Laboratory data

composition & method & refractive index \\
\hline
KH2PO4 (I-42d, at 632.8 nm, tetragonal, along c) & experiment & 1.4668 \\